Reported measurements

- KCl: static permittivity (measured) 4.76
- Li2Mg3TiO6 (Fm-3m, ceramic, rock salt, at microwave frequency): static permittivity (measured) 15.2
- RbCl (Fm-3m, NaCl structure, 200 K): static permittivity (measured) 4.77
- CaSO4(H2O)2 (gypsum, natural mineral): static permittivity (measured) 6.83
- SiC (298 K): static permittivity (measured) 10.1
- Nd2Zr2O7 (ceramic): static permittivity (measured) 23.4
- Ba0.5Sr0.5TiO3 (film, 500 nm film, laser ablated, Au and Pt electrodes): static permittivity (measured) 467
- LiIO3 (α, clamped, in the basal plane, 253 K): static permittivity (measured) 7.9